compound, source, Néel temperature [K]
"Cr (bcc, spin density wave)", experimental, 312
TmNi2B2C (approximate), experimental, 1.5
"NiO (57Co-doped, prepared in CO2 atmosphere)", experimental, 525
"Tb (P63/mmc, α, hcp)", experimental, 230
EuSe, experimental, 4.6
"CeRuSiH (polycrystal, upper of two transitions, second at 3.1 K)", experimental, 7.5
CeFeO3 (Pnma), experimental, 719
"CeOFeAs (Fe sublattice, undoped)", experimental, 140
FeOOH (lepidocrocite (γ)), experimental, 77
Sr2CoMoO6 (B-site ordered perovskite), experimental, 34
"GdAg (Pm-3m, CsCl type)", experimental, 138
"La2CuO4 (orthorhombic, slightly oxygen deficient, prepared in air at 1100 C)", experimental, 235
"MnWO4 (P2/c, paramagnetic to incommensurate collinear AF3)", experimental, 13
"DyBa2Cu4O8 (powder, Dy 2-D ordering, approximate)", experimental, 0.9
CrSe, experimental, 270
CuBr2, experimental, 74
Cr0.967Fe0.033, experimental, 248
CuO, experimental, 225
RbMnCl3, experimental, 94
Cr0.96Rh0.04, experimental, 553
"La2CuO4 (orthorhombic, sample-dependent, lower-TN crystal)", experimental, 195
"PrOFeAs (Fe sublattice, undoped)", experimental, 127
"Ca3Fe2Ge3O12 (Ia-3d, garnet)", experimental, 12
Mn3NiN, experimental, 266